[measured] Ag (for Pb): activation energy of diffusion = 160 kJ/mol
[measured] Al (for Mn, 773 to 923 K): activation energy of diffusion = 229 kJ/mol
[measured] Cu0.13Ni0.87 (polycrystal, for Ni, 1323 to 1633 K): activation energy of diffusion = 313.6 kJ/mol
[measured] Si (for Sb, 1300 to 1600 K): activation energy of diffusion = 380 kJ/mol